Measurements on ScPO4(H2O)2 (P212121, kolbeckite) yield a density of 2.4 g/cm³. Measurements on Ag2BaGeSe4 (orthorhombic) yield a density of 5.7 g/cm³.